Reported measurements

By experiment, one obtains for AgBr (extrapolated to infinite wavelength) a refractive index of 2.2.
Measurements on Zn(NH3)2Br2 (at 589 nm, middle principal value) yield a refractive index of 1.7.
Measurements on TeO2 yield a refractive index of 2.3.
By experiment, one obtains for Ba2Al4(CO3)4(OH)8(H2O)3 (Pmma, at 589 nm, dresserite, least principal value) a refractive index of 1.5.
Measurements on (NH4)2Mg(SO4)2(H2O)6 (P21/c, at 589 nm, boussingaultite, artificial crystals, least principal value) yield a refractive index of 1.5.
Measurements on CuPbAsO4OH (at 589 nm, greatest principal value) yield a refractive index of 2.1.
Measurements on CaSiO3 (high-pressure polymorph of unknown structure, recovered from high pressure, mean index) yield a refractive index of 1.7.
By experiment, one obtains for C (diamond, mid-infrared, rounded value) a refractive index of 2.4.
Measurements on CaF2 (at 4300 nm) yield a refractive index of 1.4.
By experiment, one obtains for ZnFe2(SO4)4(H2O)14 (at 589 nm, middle principal value) a refractive index of 1.6.
By experiment, one obtains for HKMg2B12O21(H2O)9 (C2/c, at 589 nm, kaliborite, greatest principal value) a refractive index of 1.6.
By experiment, one obtains for Si (300 K) a refractive index of 3.5.